Experimental results

| compound | melting point [°C], lab-measured |
|---|---|
| NbF5 (monoclinic) | 76 |
| SnTe | 804 |
| CdNd2Se4 (I-43d, Th3P4 type) | 1467 |
| GaAs (F-43m, zincblende) | 1239 |